Reported measurements

formula	size of the conduction band offset (experimental) [eV]
Gd2O3 (film, MBE film, with GaAs, Gd2O3's edge is higher)	1.5
La2O3 (film, assuming effective mass 0.25; thin interfacial SiO2 layer, with Si, La2O3's edge is higher)	2.14
HfO2 (film, MOCVD film, with Ge, HfO2's edge is higher)	2
Si3N4 (amorphous, film, with Si, Si3N4's edge is higher)	2
GaAs (with HfO2)	1.9
In0.52Al0.48As (with In0.53Ga0.47As, In0.52Al0.48As's edge is higher)	0.52
Ge (n-n heterojunction, Ge grown on cleaved Si, with Si, Si's edge is higher, 298 K)	0.12
MoS2 (monolayer, monolayer heterobilayer with finite twist angle, at K, with WSe2, WSe2's edge is higher)	0.76
Ga0.5In0.5P (with GaAs)	0.03
AlN (SiC is the 4H polytype, with SiC, AlN's edge is higher)	1.7
In0.38Ga0.62As (n-P heterojunction, with GaSb0.36As0.64)	0.38
In0.5Ga0.5P (with GaAs, In0.5Ga0.5P's edge is higher)	0.19
InP (with Ga0.47In0.53As, InP's edge is higher)	0.25
Ga2O3 (AlN by thermal ALD, with AlN, AlN's edge is higher)	0.58
Si (approximate, stoichiometric SiO2, with SiO2, SiO2's edge is higher)	3.1
CuBr (with Ge, CuBr's edge is higher)	1.6